Reported measurements

formula	refractive index (measured)
Ta2O5 (film, at 350 nm)	2.31
SiO2 (at 589 nm, α-quartz, in the basal plane, 298 K)	1.54
ZnTe	2.79
InSb (at 2070 nm, 300 K)	4.03
Al2O3 (at 500 nm, bulk)	1.76
As2S3 (amorphous, at 3000 nm, type B glass)	2.395
BeAl2O4 (at 589 nm, least principal value)	1.746
Fe (film, at 650 nm)	2.88
CaMgSi2O6 (at 589 nm, diopside, natural mineral, Richville, New York, least principal value)	1.668
BeO (P63mc, at 589 nm, zincite (ZnO) type, greatest principal value)	1.733
Ge25Se75 (amorphous, at 10000 nm)	2.355
Ca4Al2(OH)12SO4(H2O)6 (at 589 nm, middle principal value)	1.504
ZnO (pigment, average over directions, visible light)	2.02
(NH2OH)2H2GeF6(H2O)2 (at 589 nm, least principal value)	1.418
RbAlSi3O8 (at 589 nm, least principal value)	1.524
SiO2 (amorphous, at 435.8 nm, synthetic fused silica)	1.4667
Pr2(SO4)3(H2O)8 (at 589 nm, monoclinic, least principal value)	1.54
PbTe (film, in the infrared)	5.1
GaN (hexagonal, at band gap photon energy)	2.67
YAlO3 (at 1000 nm, greatest principal value, 293 K)	1.9337
BeSO4(H2O)4 (at 589 nm, tetragonal, along c, 298 K)	1.44
BaAl2Si2O8 (at 589 nm, celsian, natural, middle principal value)	1.593
SiO (film)	1.86
NaH2AsO4(H2O)1 (at 589 nm, middle principal value, 298 K)	1.5535